Reported measurements

[measured] Ge (lightly doped, 300 K): hole mobility = 1800 cm²/(V s)
[measured] InAs (F-43m, zincblende): hole mobility = 280 cm²/(V s)
[measured] InSb (78 K): hole mobility = 5000 cm²/(V s)
[measured] CdTe (film, device-grade material): hole mobility = 60 cm²/(V s)
[measured] InSb (film, p-type, Be-implanted to 2e18 cm-3 and annealed, 1 um layer on GaAs, Hall, 77 K): hole mobility = 600 cm²/(V s)
[measured] Si (high purity, lattice-scattering limited, 300 K): hole mobility = 480 cm²/(V s)
[measured] Si (doped, doping level misprinted in source, 298 K): hole mobility = 430 cm²/(V s)
[measured] AlSb (intrinsic, 298 K): hole mobility = 500 cm²/(V s)
[measured] Ga0.47In0.53As (film, Mn-doped p-type MBE layer, maximum reported, hole concentration below 1e17 cm-3): hole mobility = 170 cm²/(V s)
[measured] Ge (intrinsic): hole mobility = 1900 cm²/(V s)
[measured] Se (amorphous, 300 K): hole mobility = 0.15 cm²/(V s)
[measured] C (Fd-3m, diamond, heavy holes only, ultrapure, from scattering time and mass, drift, 10 K): hole mobility = 240000 cm²/(V s)
[measured] HgTe (F-43m, zincblende, 300 K): hole mobility = 500 cm²/(V s)
[measured] Si (film, 7.1e+18 carriers per cm³, p-type, B-doped, MBE epilayer, Hall): hole mobility = 55 cm²/(V s)
[measured] SiC: hole mobility = 115 cm²/(V s)
[measured] GaP (F-43m, zincblende, 77 K): hole mobility = 1000 cm²/(V s)
[measured] PbS: hole mobility = 350 cm²/(V s)
[measured] GeSe (Pnma, orthorhombic): hole mobility = 60 cm²/(V s)
[measured] InSb (purest material available, 300 K): hole mobility = 750 cm²/(V s)
[measured] GaN (film, 1.4e+18 carriers per cm³, Mg-doped p-type, grown by RF-plasma MBE): hole mobility = 7.5 cm²/(V s)
[measured] GaN (film, 1e+16 carriers per cm³, cubic, nominally undoped, p-type, Hall, 298 K): hole mobility = 283 cm²/(V s)
[measured] SnO2 (film, 9e+16 carriers per cm³, p-type, undoped, oxygen-rich polycrystalline film on quartz glass, 8 days after growth, Hall, 298 K): hole mobility = 2.942 cm²/(V s)
[measured] Sb2Te3 (film, 3.4e+19 carriers per cm³, p-type, (00l)-oriented film, in the basal plane, 298 K): hole mobility = 176 cm²/(V s)
[measured] Si (1.4e+16 carriers per cm³, minority carriers, n-type Czochralski, dopant-compensated; carrier density is of electrons): hole mobility = 241 cm²/(V s)